Q: What static permittivity has been measured for Ba(Zr0.1Ti0.9)O3 (ceramic, approximate, read from graph; printed formula (Ba0.9Zr0.1)TiO3, 293 K)?
A: 1500.

Q: What static permittivity has been measured for Pb0.6Ba0.4Nb2O6 (ceramic)?
A: 1250.

Q: What static permittivity has been measured for Zn1.8Ti0.267Zr0.533Fe0.4O4 (β)?
A: 33.

Q: What static permittivity has been measured for La0.5333Na0.4Mg0.5W0.5O3 (ceramic, microwave frequency)?
A: 22.